- Nb (below 223 K, for H): diffusion prefactor D0 (measured) 9e-05 cm²/s
- Si (for Al, along [111], 1353 to 1648 K): diffusion prefactor D0 (measured) 8 cm²/s